{"formula": "Yb4As3 (As 4p holes, semimetal, low temperature)", "source": "lab-measured", "hole mass [m_e]": 0.72}
{"formula": "CdTe (F-43m, zincblende, heavy holes)", "source": "lab-measured", "hole mass [m_e]": 1}
{"formula": "InSb (1e+14 carriers per cm³, along [111], 10 to 65 K)", "source": "lab-measured", "hole mass [m_e]": 0.45}
{"formula": "CdS (overall value)", "source": "lab-measured", "hole mass [m_e]": 0.65}
{"formula": "ZnS (P63mc, wurtzite, top valence band (Γ9), in the basal plane)", "source": "lab-measured", "hole mass [m_e]": 0.49}
{"formula": "InSb (cubic, light holes)", "source": "lab-measured", "hole mass [m_e]": 0.016}
{"formula": "GaSb (zincblende, light holes, 300 K)", "source": "lab-measured", "hole mass [m_e]": 0.05}
{"formula": "SnTe (Fm-3m, 8e+20 carriers per cm³, NaCl type, susceptibility mass, p-type, Drude fit, 77 K)", "source": "lab-measured", "hole mass [m_e]": 0.256}
{"formula": "InP", "source": "lab-measured", "hole mass [m_e]": 0.45}
{"formula": "GaAs (F-43m, zincblende, density-of-states, heavy holes, 300 K)", "source": "lab-measured", "hole mass [m_e]": 0.5}
{"formula": "GaAs (F-43m, zincblende, density-of-states, 298 K)", "source": "lab-measured", "hole mass [m_e]": 0.5}
{"formula": "Cu2O", "source": "lab-measured", "hole mass [m_e]": 0.58}
{"formula": "SiC (F-43m, 3C, light holes)", "source": "lab-measured", "hole mass [m_e]": 0.45}
{"formula": "Ge (heavy holes, 298 K)", "source": "lab-measured", "hole mass [m_e]": 0.28}
{"formula": "InP (weighted average)", "source": "lab-measured", "hole mass [m_e]": 0.64}
{"formula": "SiC (4H, in the basal plane)", "source": "lab-measured", "hole mass [m_e]": 0.66}
{"formula": "SiC (6H, transverse)", "source": "lab-measured", "hole mass [m_e]": 0.66}
{"formula": "InSb (77 K)", "source": "lab-measured", "hole mass [m_e]": 0.39}
{"formula": "CdS (P63mc, wurtzite, lower Γ7 valence band, not the topmost, along c)", "source": "lab-measured", "hole mass [m_e]": 0.52}
{"formula": "AgBr (Fm-3m, rocksalt, band mass, L point, corrected for polaron coupling, longitudinal)", "source": "lab-measured", "hole mass [m_e]": 1.25}
{"formula": "InSb (F-43m, zincblende, density-of-states, 298 K)", "source": "lab-measured", "hole mass [m_e]": 0.45}
{"formula": "GaAs (6.7e+19 carriers per cm³, optical effective mass, p-type)", "source": "lab-measured", "hole mass [m_e]": 0.38}
{"formula": "Si (heavy holes, 4.2 K)", "source": "lab-measured", "hole mass [m_e]": 0.537}
{"formula": "Ge (density-of-states, split-off band included)", "source": "lab-measured", "hole mass [m_e]": 0.34}
{"formula": "AgBr (transverse)", "source": "lab-measured", "hole mass [m_e]": 0.79}
{"formula": "InSb (heavy hole, along [111])", "source": "lab-measured", "hole mass [m_e]": 0.45}
{"formula": "Mg2Si (Fm-3m, CaF2 type, two degenerate upper valence bands, single value)", "source": "lab-measured", "hole mass [m_e]": 0.9}
{"formula": "CdS (P63mc, wurtzite, A valence band, along c)", "source": "lab-measured", "hole mass [m_e]": 2.5}
{"formula": "Cu2O (cubic)", "source": "lab-measured", "hole mass [m_e]": 0.58}
{"formula": "Ag2Te (Fm-3m, β)", "source": "lab-measured", "hole mass [m_e]": 1.5}
{"formula": "CdS (P63mc, wurtzite, transverse)", "source": "lab-measured", "hole mass [m_e]": 0.7}
{"formula": "PbTe (Fm-3m, NaCl type, density-of-states, single valley)", "source": "lab-measured", "hole mass [m_e]": 0.053}